Laboratory data

composition	defect level below the conduction band (measured) [eV]
Si (double acceptor, substitutional, for Zn)	0.53